Task: give the experimental result for GeTe (α, rhombohedral, Ge-rich).
Answer: ferroelectric Curie temperature 730 K

Task: give the experimental result for RbH2AsO4.
Answer: ferroelectric Curie temperature 110 K

Task: give the experimental result for Pb2Bi4Ti5O18 (bismuth layer structure).
Answer: ferroelectric Curie temperature 583 K

Q: What ferroelectric Curie temperature has been measured for BiMnO3 (perovskite)?
A: 750 K.

Q: What ferroelectric Curie temperature has been measured for K0.95Li0.05Ta0.56Nb0.44O3?
A: 328 K.

Q: What ferroelectric Curie temperature has been measured for SnTe (approximate, structural transition, hole concentration below 1e20 cm-3)?
A: 100 K.

Q: What ferroelectric Curie temperature has been measured for LiNbO3?
A: 1400 K.

Task: give the experimental result for Ba0.6Sr0.4TiO3 (approximate).
Answer: ferroelectric Curie temperature 285 K

Task: give the experimental result for SrTiO3 (oxygen-18 isotope substituted).
Answer: ferroelectric Curie temperature 25 K

Task: give the experimental result for LiTaO3 (stoichiometric composition).
Answer: ferroelectric Curie temperature 958 K

Q: What ferroelectric Curie temperature has been measured for LiTaO3?
A: 890 K.

Q: What ferroelectric Curie temperature has been measured for Na0.8Cd0.1NbO3 (ceramic)?
A: 513 K.